## Fe (α, bulk)
Measured results
Debye temperature: 467 K

## B (0 K)
Measured results
Debye temperature: 1315 K